Measurements on LiH (natural Li isotopes, adiabatic, 298 K) yield a bulk modulus of 31.95 GPa.